Nd2Sn2O7 is characterized by a forbidden gap of approximately 3.5 eV. The conduction band of Na2SrSnS4 lies approximately 3.12 eV above its valence band. The forbidden gap in K2CdSnS4 amounts to 2.2 eV. Eg(Rb2Hg3Sn2S8) = 2.4 eV. BaZnSnS4 is a wide-gap material with a forbidden gap of around 3.25 eV. It takes approximately 0.7 eV to lift an electron across the forbidden gap of NaSn0.5Mn0.5S2.